By experiment, one obtains for Ti3O5 (lambda) a unit cell of a = 9.84 Å.

Measurements on Ni3Ta (polycrystal, tetragonal, phase within multiphase Ni-Al-Ta alloy, dissolves about 2-3 at.% Al) yield a unit cell of c = 7.41 Å.

Measurements on TaC0.91 (γ, fcc) yield a unit cell of a = 4.46 Å.

By experiment, one obtains for Xe (Fm-3m, fcc, 145 K) a unit cell of a = 6.31 Å.